Reported measurements

FeS2 (Pa-3, pyrite, isotropic average, 298 K) was studied experimentally, and its shear modulus equals 125.7 GPa.
Zn (P63/mmc, hcp) was studied experimentally, and its shear modulus equals 37.2 GPa.
Tl was studied experimentally, and its shear modulus equals 2.7 GPa.
Gd2O3 (cubic, 293 K) was studied experimentally, and its shear modulus equals 55 GPa.
As measured, Fe is found to have a shear modulus of 82.18 GPa.
As measured, Dy (α, hexagonal) is found to have a shear modulus of 24.7 GPa.
As measured, Mg1.7Fe0.22H0.16SiO4 (ringwoodite (γ, spinel), aggregate from single-crystal constants, hydrous, about 1 wt.% H2O, 298 K) is found to have a shear modulus of 103 GPa.
Si3N4 was studied experimentally, and its shear modulus equals 126 GPa.
As measured, Zn (hcp, minimum over crystal directions) is found to have a shear modulus of 27.3 GPa.
As measured, Mo (Hill average from single-crystal stiffnesses, 180 K) is found to have a shear modulus of 124.7 GPa.
Th (averaged experimental value referred to 0 K, 0 K) was studied experimentally, and its shear modulus equals 29.03 GPa.
As measured, ThO2 (Fm-3m, fluorite, extrapolated to zero porosity, 298 K) is found to have a shear modulus of 96.9 GPa.